## SO3 (α)
Experimental results
heat of fusion: 26 kJ/mol

## Na2Si2O5 (β)
Experimental results
heat of fusion: 34 kJ/mol

## V
Experimental results
heat of fusion: 21 kJ/mol

## WCl5 (C2/m)
Experimental results
heat of fusion: 21 kJ/mol

## MnS
Experimental results
heat of fusion: 26 kJ/mol

## LiClO3
Experimental results
heat of fusion: 10 kJ/mol

## GaAs
Experimental results
heat of fusion: 105 kJ/mol

## EuCl3
Experimental results
heat of fusion: 50 kJ/mol

## Ag0.325Cd0.675 (δ)
Experimental results
heat of fusion: 8.5 kJ/mol

## Cu (Fm-3m, fcc)
Experimental results
heat of fusion: 13 kJ/mol

## Ge
Experimental results
heat of fusion: 37 kJ/mol

## Tb (β)
Experimental results
heat of fusion: 10 kJ/mol